Values from experiment

Ti3AlC2 (powder, MAX phase) | measured | unit cell c = 18.42 Å
Zr0.2Ti0.8Fe1.8Al0.2 (P63/mmc, C14 Laves) | measured | unit cell a = 4.85 Å, c = 7.91 Å
Ni2PSn (T5, Ni2PSn type) | measured | unit cell b = 3.603 Å
CdSe (P63mc, wurtzite, 300 K) | measured | unit cell a = 4.3 Å, c = 7.01 Å
BaFe1.6Cr0.4As2 (I4/mmm, powder, ThCr2Si2 type, at about 0.1 GPa, 298 K) | measured | unit cell a = 3.968 Å, c = 13.167 Å
Ti2AlN (211 MAX phase) | measured | unit cell a = 2.989 Å, c = 13.614 Å
RhPSe (pyrite-type derivative, ordered, 298 K) | measured | unit cell a = 5.795 Å
TlTiOPO4 | measured | unit cell a = 12.89 Å, b = 6.49 Å, c = 10.6 Å
SmZn12 (I4/mmm) | measured | unit cell a = 8.927 Å, c = 5.215 Å
Mg2Si2O6 (enstatite, orthorhombic) | measured | unit cell a = 18.22 Å, b = 8.81 Å, c = 5.21 Å
CsNO3 (Pa-3, high-temperature cubic, above 161 C) | measured | unit cell a = 8.98 Å
GdN (Fm-3m, film, rock-salt, polycrystalline sputtered film, 10 nm crystallites, slightly above bulk value) | measured | unit cell a = 5.05 Å